Experimental results

composition	linear thermal expansion coefficient (measured) [10⁻⁶/K]
Al2O3 (sapphire, along c, 1073 K)	8.5
Mg (along c, 10 K)	0.032
SiC (hexagonal, mean value, temperature range unclear)	4.7
Al2O3 (along c, 400 K)	6.5
Al2O3 (corundum, in the basal plane)	8.3
In0.998Pb0.002 (in the basal plane, 100 K)	30
Si3N4 (298 to 1273 K)	2.5
ZrSiO4 (zircon, 298 to 1773 K)	5.6